[measured] Y (heat of atomization at 298 K, 298 K): cohesive energy = 98 kcal/mol
[measured] Rh (sublimation enthalpy at 298 K, 298 K): cohesive energy = 133.1 kcal/mol
[measured] Cd (heat of sublimation to free atoms, 298 K): cohesive energy = 27 kcal/mol
[measured] Ba (sublimation enthalpy at 298 K, 298 K): cohesive energy = 42.5 kcal/mol
[measured] P (yellow, enthalpy of atomisation at 298 K, 298 K): cohesive energy = 75.5 kcal/mol
[measured] Tb (heat of formation of gaseous atoms): cohesive energy = 87 kcal/mol
[measured] LiOH (0 K): cohesive energy = 263.68 kcal/mol
[measured] P (at 298.15 K or melting point, whichever is lower): cohesive energy = 79.2 kcal/mol
[measured] Mo (heat of sublimation, 298 K): cohesive energy = 155.5 kcal/mol
[measured] PbI2 (298 K): cohesive energy = 140.5 kcal/mol
[measured] Sr (at 298.15 K or the melting point, whichever is lower): cohesive energy = 39.1 kcal/mol
[measured] Tb (standard sublimation enthalpy at 298 K, derived from high-temperature vapour data, 298 K): cohesive energy = 87.2 kcal/mol
[measured] LiI: cohesive energy = 128.5 kcal/mol
[measured] Lu (heat of sublimation at 298 K, 298 K): cohesive energy = 102.16 kcal/mol
[measured] Fe (heat of vaporisation of the crystal): cohesive energy = 96.5 kcal/mol
[measured] GaP (atomization energy per formula unit): cohesive energy = 167 kcal/mol
[measured] C (graphite, heat of sublimation to monatomic carbon): cohesive energy = 169.58 kcal/mol
[measured] Cs (298 K): cohesive energy = 18.2 kcal/mol
[measured] SiC: cohesive energy = 283 kcal/mol
[measured] S (rhombic, enthalpy of atomization at 298 K, 298.15 K): cohesive energy = 65.65 kcal/mol
[measured] Ru (heat of atomization): cohesive energy = 154.9 kcal/mol
[measured] Ta (enthalpy of formation of gaseous atoms at 298 K, 298 K): cohesive energy = 187 kcal/mol
[measured] ZnCl2: cohesive energy = 188.6 kcal/mol
[measured] Ca (heat of atomization, 300 K): cohesive energy = 42.2 kcal/mol